Values from experiment

| compound | melting point [°C], experimental |
|---|---|
| Cs2LiYCl6 (Ce-doped scintillator) | 640 |
| Cs2UCl6 | 670 |
| HoI3 | 989 |
| W2B (congruent) | 2670 |
| NH4Al(SO4)2(H2O)12 (tschernigite, cubic) | 94 |
| Ni(NO3)2(H2O)6 | 56 |
| SrMoO4 (I41/a, scheelite) | 1490 |
| CaSn (incongruent) | 987 |
| H2SO4(H2O) | 8.6 |
| Er4Si3O12 | 1900 |
| BaBiBO4 (incongruent) | 780 |
| ZnSnP2 (incongruent) | 930 |